The band gap of Na₂IrO₃ is 0.42 eV. $E_g$(Na₃Sb) = 1.1 eV.